Measured properties

When DyH2 (Fm-3m, β (fluorite), 300 K) is measured, the unit cell is a = 5.206 Å.
When Fe4N (γ') is measured, the unit cell is a = 3.795 Å.
Researchers measured RbC24 (stage 2, two-layer repeat) and found that its unit cell is c = 18.08 Å.
When PrGeAl (I41/amd, α-ThSi2 type) is measured, the unit cell is a = 4.273 Å, c = 14.63 Å.
When Pb6KNa2Bi(PO4)6 (P63/m, apatite) is measured, the unit cell is a = 9.725 Å, c = 7.146 Å.
Researchers measured CaGeO3 (wollastonite type) and found that its unit cell is a = 8.15 Å, b = 7.58 Å, c = 7.31 Å.
When BeCl2 (α (orthorhombic)) is measured, the unit cell is a = 9.86 Å, b = 5.36 Å, c = 5.22 Å.
When YBa2Cu3O6.1 (film, c-axis film on YSZ, vacuum annealed, oxygen content estimated from XRD) is measured, the unit cell is c = 11.82 Å.